Reported measurements

Q: What heat capacity has been measured for TiO2 (I41/amd, anatase)?
A: 57 J/(mol K).

Task: give the experimental result for TiB2 (P6/mmm, 298.15 K).
Answer: heat capacity 44.1 J/(mol K)

Task: give the experimental result for Mg2SiO4 (Pnma, forsterite, 298 K).
Answer: heat capacity 118.49 J/(mol K)

Q: What heat capacity has been measured for SbBr3 (298.15 K)?
A: 112.7 J/(mol K).

Q: What heat capacity has been measured for Nb (bcc)?
A: 25.1 J/(mol K).

Q: What heat capacity has been measured for As (α (metallic, rhombohedral))?
A: 25.7 J/(mol K).

Q: What heat capacity has been measured for CuSO4(H2O) (298 K)?
A: 130.9 J/(mol K).

Task: give the experimental result for BaF2 (298 K).
Answer: heat capacity 72.2 J/(mol K)

Task: give the experimental result for CaSO4(H2O)2 (gypsum, 289 to 319 K).
Answer: heat capacity 186 J/(mol K)

Q: What heat capacity has been measured for Ti (commercially pure, 293 K)?
A: 25 J/(mol K).

Task: give the experimental result for Se (hexagonal, 298 K).
Answer: heat capacity 25.1 J/(mol K)

Task: give the experimental result for Al (Fm-3m, fcc, 99.97% purity, 298 K).
Answer: heat capacity 25.5 J/(mol K)

Task: give the experimental result for CoSe2 (slightly extrapolated from data up to 282 K, read from graph, 298 K).
Answer: heat capacity 75.6 J/(mol K)

Task: give the experimental result for KAlSi3O8 (microcline, 298 K).
Answer: heat capacity 202.38 J/(mol K)

Task: give the experimental result for SrCl2 (298.15 K).
Answer: heat capacity 79.08 J/(mol K)

Task: give the experimental result for MgAl2O4 (Fd-3m, spinel).
Answer: heat capacity 113 J/(mol K)

Q: What heat capacity has been measured for Al2O3 (ceramic)?
A: 81.09 J/(mol K).

Q: What heat capacity has been measured for AlN (ceramic, 300 K)?
A: 30.26 J/(mol K).

Task: give the experimental result for Re (298 K).
Answer: heat capacity 27 J/(mol K)

Task: give the experimental result for Ir (293 K).
Answer: heat capacity 24.7 J/(mol K)

Task: give the experimental result for Cs (bcc, 298 K).
Answer: heat capacity 31.8 J/(mol K)

Task: give the experimental result for S (monoclinic, mean over 0-33 C, free of insoluble S, 273 to 306 K).
Answer: heat capacity 23.8 J/(mol K)

Task: give the experimental result for SiO2 (α quartz, 298 K).
Answer: heat capacity 44.43 J/(mol K)

Q: What heat capacity has been measured for K4Fe(CN)6 (298 K)?
A: 332.21 J/(mol K).

Q: What heat capacity has been measured for Zn2SiO4 (298 K)?
A: 123.3 J/(mol K).

Q: What heat capacity has been measured for W (300 K)?
A: 24.35 J/(mol K).

Q: What heat capacity has been measured for Mg (hcp, 298 K)?
A: 23.8 J/(mol K).

Q: What heat capacity has been measured for YVO4 (I41/amd, zircon, 298 K)?
A: 115 J/(mol K).

Task: give the experimental result for FeSO4 (298 K).
Answer: heat capacity 100.6 J/(mol K)

Task: give the experimental result for Cu0.935Ni0.065.
Answer: heat capacity 24 J/(mol K)

Q: What heat capacity has been measured for W (mean over temperature range, 293 to 373 K)?
A: 25.7 J/(mol K).

Task: give the experimental result for Fe3O4 (298.15 K).
Answer: heat capacity 150.7 J/(mol K)